Reported measurements

TiO2 | measured | Vickers hardness 1000 kgf/mm²
Ti (α, high purity, 99.98% Ti, 298 K) | measured | Vickers hardness 100 kgf/mm²
SiO2 (quartz, approximate, rounded value) | measured | Vickers hardness 1300 kgf/mm²
Mo0.973Hf0.027 (300 K) | measured | Vickers hardness 251 kgf/mm²
Ir (polycrystal, 99.9% wire and rod, annealed 1200 °C 30 min) | measured | Vickers hardness 350 kgf/mm²
NbC (cubic, 50 kg load) | measured | Vickers hardness 2000 kgf/mm²
SiO2 (amorphous, vitreous silica, fused quartz, load 100 g) | measured | Vickers hardness 590 kgf/mm²
SiO2 (quartz, natural face, 10 um indent diagonal) | measured | Vickers hardness 1120 kgf/mm²
TiO2 (673 K) | measured | Vickers hardness 380 kgf/mm²
Pu2Zn9 | measured | Vickers hardness 410 kgf/mm²
Zr0.8Gd0.2O1.9 (Fm-3m, polycrystal, cubic fluorite, arc-melted, 50 g load, nominal composition) | measured | Vickers hardness 1500 kgf/mm²
Pu2Co (Fe2P type) | measured | Vickers hardness 245 kgf/mm²
TiC0.69 (film, 50 g load) | measured | Vickers hardness 2775 kgf/mm²
TaSi2 (microhardness) | measured | Vickers hardness 1100 kgf/mm²
USn2 (average microhardness) | measured | Vickers hardness 210 kgf/mm²
SiO (film, about 6 microns thick, varies with thickness and evaporation pressure) | measured | Vickers hardness 300 kgf/mm²
NbC (Fm-3m, NaCl type) | measured | Vickers hardness 1961 kgf/mm²
NbTaWMo | measured | Vickers hardness 504.5 kgf/mm²
Sn (load-corrected true hardness) | measured | Vickers hardness 17.1 kgf/mm²
TiB2 (load 0.05 kgf) | measured | Vickers hardness 3480 kgf/mm²
TiB2 (microhardness) | measured | Vickers hardness 3500 kgf/mm²
TiN (HV1, mean value) | measured | Vickers hardness 2000 kgf/mm²
Tb (prismatic face) | measured | Vickers hardness 30 kgf/mm²
Fe80B20 (amorphous, metallic glass, 298 K) | measured | Vickers hardness 1100 kgf/mm²
MoSi2 | measured | Vickers hardness 1500 kgf/mm²
HfSi2 | measured | Vickers hardness 865 kgf/mm²
Cu80Zr20 (amorphous) | measured | Vickers hardness 410 kgf/mm²
Al2O3 (ceramic) | measured | Vickers hardness 2200 kgf/mm²
Mo0.924Pt0.076 (186 K) | measured | Vickers hardness 949 kgf/mm²
Ag0.885Mn0.115 (6.2 wt% Mn) | measured | Vickers hardness 40 kgf/mm²
HgS (cinnabar, natural mineral, mean of reported values) | measured | Vickers hardness 77 kgf/mm²
Ag0.98Mn0.02 (polycrystal, annealed in Ar) | measured | Vickers hardness 106 kgf/mm²